Experimental results

Eu2O3 (4d, for Eu) by measurement -> core-level binding energy 135.6 eV